Measurements on Mg(OH)2 (P-3m1, brucite type, 299 K) yield a unit cell of a = 3.148 Å, c = 4.768 Å.
Measurements on Ca(UO2)6O4(OH)6(H2O)8 (becquerelite) yield a unit cell of a = 13.86 Å, b = 12.3 Å, c = 14.92 Å.